Laboratory data

compound, source, cohesive energy [eV per atom]
I2 (heat of atomization), measured, 1.1